{"formula": "CuIn5S8 (spinel, indirect gap, optical absorption, 298 K)", "source": "measured", "pressure slope of the gap [meV/GPa]": 61}
{"formula": "GaAs (gap at the Γ point)", "source": "measured", "pressure slope of the gap [meV/GPa]": 115}
{"formula": "Ga0.5In0.5Sb", "source": "measured", "pressure slope of the gap [meV/GPa]": 160}
{"formula": "ZnS (direct gap)", "source": "measured", "pressure slope of the gap [meV/GPa]": 57}
{"formula": "SiC (P63mc, 6H, indirect, N-doped, up to 5 GPa, 29 K)", "source": "measured", "pressure slope of the gap [meV/GPa]": 2}
{"formula": "ZnS", "source": "measured", "pressure slope of the gap [meV/GPa]": 64}
{"formula": "CdTe (direct)", "source": "measured", "pressure slope of the gap [meV/GPa]": 80}
{"formula": "Si (indirect gap)", "source": "measured", "pressure slope of the gap [meV/GPa]": -14}